Laboratory data

BiFeO3 (film, rhombohedral perovskite, sol-gel film annealed at 450 C) by measurement -> unit cell a = 5.576 Å
Ce1.1208Fe4B4 (P42/n, 298 K) by measurement -> unit cell a = 7.09 Å
CaCl2 by measurement -> unit cell a = 6.24 Å, c = 4.2 Å
MnSe (rock-salt) by measurement -> unit cell a = 5.459 Å
FePSe (arsenopyrite type, 298 K) by measurement -> unit cell c = 5.832 Å
FeCr2O4 (Fd-3m, H1_1 (spinel type)) by measurement -> unit cell a = 8.37 Å
BaZn5 (orthorhombic) by measurement -> unit cell a = 5.32 Å, b = 8.44 Å, c = 10.78 Å
Mg2Al4Si5O18 (μ (β-quartz solid solution), hexagonal) by measurement -> unit cell a = 5.2 Å
GdNi5 (P6/mmm, CaZn5 type) by measurement -> unit cell a = 4.913 Å, c = 3.964 Å
Na2S(H2O)9 (tetragonal) by measurement -> unit cell a = 9.331 Å, c = 12.85 Å
Co8As3O16 (R-3m, cobalt aerugite, hexagonal axes) by measurement -> unit cell a = 6.046 Å, c = 28.062 Å
Pb2.22Cu0.19Sb1.17Bi0.62S5 (jaskolskiite) by measurement -> unit cell a = 11.331 Å, b = 19.871 Å, c = 4.1 Å
CdEr4S7 (Y5S7 type) by measurement -> unit cell c = 11.42 Å
AlEr (AlEr type) by measurement -> unit cell a = 5.57 Å, b = 5.801 Å, c = 11.272 Å
FePt (Fm-3m, film, disordered fcc, approximate, as-sputtered) by measurement -> unit cell a = 3.82 Å
CaPb3 (cP4) by measurement -> unit cell a = 4.9 Å
Nd2Sn2O7 (Fd-3m, pyrochlore) by measurement -> unit cell a = 10.573 Å
Fe25(PO4)17O6(OH)12(H2O)75 (P63/m, cacoxenite) by measurement -> unit cell a = 27.559 Å, c = 10.55 Å
FeCl2 (lawrencite, rhombohedral) by measurement -> unit cell a = 3.593 Å, c = 17.58 Å
FeAl2O4 (Fd-3m, spinel) by measurement -> unit cell a = 8.14 Å
Cu2HgSnS4 (tetragonal) by measurement -> unit cell a = 5.58 Å
Cu2MnSn (Fm-3m, L2_1) by measurement -> unit cell a = 6.15 Å
Pb10(PO4)6(OH)2 (P63/m, apatite) by measurement -> unit cell c = 7.424 Å
In(OH)3 (Im-3, dzhalindite) by measurement -> unit cell a = 7.939 Å
Pb5Cu2(SO4)3(SeO3)(OH)6 (viskontite) by measurement -> unit cell a = 20.627 Å, b = 7.204 Å, c = 6.522 Å
PuO (Fm-3m, NaCl type) by measurement -> unit cell a = 4.95 Å
Ca2SrFe2TiO8 (orthorhombic vacancy-ordered perovskite) by measurement -> unit cell a = 5.462 Å, b = 11.311 Å, c = 5.57 Å
Ba4.5Nd8BiTi18O54 (ceramic) by measurement -> unit cell a = 12.209 Å, b = 22.324 Å
BaLi0.5Re0.5O3 (perovskite, doubled cubic or pseudocubic cell, 8 ABX3 formulas) by measurement -> unit cell a = 8.118 Å
KAlSi3O8 (sanidine) by measurement -> unit cell a = 8.544 Å, c = 7.181 Å
Tl (293 K) by measurement -> unit cell a = 3.457 Å, c = 5.525 Å
Ni31Si12 (γ, Ni31Si12 type) by measurement -> unit cell a = 6.667 Å, c = 12.277 Å